Laboratory data

Experiments find that N2 (solid) has an ionisation energy of 14 eV.
Experiment gives CdTe (sum of gap and electron affinity) an ionisation energy of 5.9 eV.
Experiments find that C60 (fullerite) has an ionisation energy of 6.2 eV.
Experiments find that BiOBr (powder, as-synthesised nanoflower powder) has an ionisation energy of 5.9 eV.
Experiment gives C (Fd-3m, (111) face, diamond, 2x1 reconstruction) an ionisation energy of 6.2 eV.
Experiment gives Cs3Sb (cubic, sum of gap and electron affinity) an ionisation energy of 2 eV.
Experiments find that LiF (photoemission threshold) has an ionisation energy of 13 eV.
Experiments find that SnS (300 K) has an ionisation energy of 4.7 eV.